Values from experiment

Q: What density has been measured for K3UO2F5 (tetragonal, given as specific gravity)?
A: 4.263 g/cm³.

Q: What density has been measured for (NH4)2CrO4?
A: 1.917 g/cm³.

Q: What density has been measured for Al0.50Y3(Si0.50Al0.50)S7 (hexagonal, calculated from X-ray cell)?
A: 3.712 g/cm³.

Task: give the experimental result for TiB2 (hexagonal).
Answer: density 4.49 g/cm³

Q: What density has been measured for Yb (cubic, 293 K)?
A: 6.953 g/cm³.

Q: What density has been measured for Hg(NH3)2Cl2 (cubic)?
A: 3.77 g/cm³.

Task: give the experimental result for Ca3MnSb4O14 (ingersonite, calculated from X-ray cell).
Answer: density 5.42 g/cm³

Q: What density has been measured for BaNa0.5Re0.5O3 (perovskite, X-ray density)?
A: 6.744 g/cm³.

Q: What density has been measured for BeMg3Al8O16 (taaffeite, natural red gem, Cr-bearing, specific gravity)?
A: 3.61 g/cm³.

Task: give the experimental result for KBF4 (293 K).
Answer: density 2.505 g/cm³

Task: give the experimental result for Na2Fe(SO4)2(OH)(H2O)3 (sideronatrite, natural mineral sample).
Answer: density 2.22 g/cm³

Task: give the experimental result for CoPS (pyrite-type derivative, tetragonal, 298 K).
Answer: density 5.08 g/cm³

Task: give the experimental result for Pb2As2S5 (dufrénoysite).
Answer: density 5.53 g/cm³

Q: What density has been measured for NaAlSi2O6 (C2/c, jadeite)?
A: 3.4 g/cm³.

Task: give the experimental result for NiCl2 (R-3m).
Answer: density 3.55 g/cm³

Task: give the experimental result for Ag3.99Ba6Sn4.00S16 (cubic).
Answer: density 4.678 g/cm³